Hg2AlF5(H2O)2 (I4cm, for Hg-O) by measurement -> bond length 2.14 Å
FeCl2 (mean octahedral M-X distance, for Fe-Cl) by measurement -> bond length 2.497 Å
La1.8Bi0.2Cu0.5Mn1.5O6 (Pnma, powder, orthorhombic perovskite, Mn(Cu)-O2 longer, mixed Mn/Cu site, for Mn-O, 298 K) by measurement -> bond length 2.0347 Å
Ni(OH)2 (α, for Ni-O) by measurement -> bond length 2.05 Å
Fe2SiO4 (Pnma, olivine, first Fe site, two of six bonds, for Fe-O) by measurement -> bond length 2.127 Å
Na2B18Se16 (P-3, average, for Na-Se, 298 K) by measurement -> bond length 3.306 Å
ReCl4 (shortest (terminal) of three M-X distances in the MX6 octahedron, for Re-Cl) by measurement -> bond length 2.26 Å
Ca2P2O7 (P21/c, α, to bridging oxygen of diphosphate, for P-O, 298 K) by measurement -> bond length 1.58 Å
Na2O (for Na-O) by measurement -> bond length 2.4 Å
CsH3(SeO3)2 (phase I, Se(1)-O(1), for Se-O, 298 K) by measurement -> bond length 1.735 Å
CaPt(CN)4(H2O)5 (intrachain Pt-Pt spacing, for Pt-Pt) by measurement -> bond length 3.38 Å
FeSe2 (Pnnm, marcasite, for Fe-Se) by measurement -> bond length 2.38 Å
YbP5O14 (C2/c, monoclinic II, mean over coordination polyhedron, for Yb-O) by measurement -> bond length 2.317 Å
Al2SiO5 (kyanite, tetrahedron mean, site Si1, for Si-O) by measurement -> bond length 1.636 Å
Ti2Nb6O12 (mean, apical (outer) O ligand, for Nb-O) by measurement -> bond length 2.212 Å
KIO4 (I41/a, for I-O) by measurement -> bond length 1.8 Å